Reported measurements

composition, source, Néel temperature [K]
TbMn2, measured, 41
UPd2Al3 (hexagonal), measured, 14.3
"ZnV2O4 (I41/amd, tetragonally distorted spinel)", measured, 40
USb2 (tetragonal), measured, 206
LiMnPO4, measured, 34.6
YbRh2Si2, measured, 0.07
K2FeF4, measured, 67.2
"La0.5Ca0.5MnO3 (polycrystal, perovskite, coincides with charge/orbital ordering)", measured, 160
"V2O3 (first-order, coincides with metal-insulator and structural transition)", measured, 154
"La2CuO4 (orthorhombic, onset, vacuum annealed 200 C)", measured, 85
"CaV2O4 (as-grown, Ca-deficient (Ca content 0.99), at 1 T)", measured, 66
LaMnO3 (orthorhombic perovskite), measured, 141
Nd2CuO4, measured, 220
YBa2Cu2.7Fe0.3O6.60 (powder), measured, 388
TbNi2B2C, measured, 14.3
"Fe2MnSi (Fm-3m, L2_1, lower transition, Curie temperature 214 K)", measured, 69